Laboratory data

Experiment gives Cs2O (approximate, layer in S-1 photocathode) an electron affinity of 0.6 eV. Experiments find that AlAs (F-43m, zincblende, 298 K) has an electron affinity of 3.5 eV.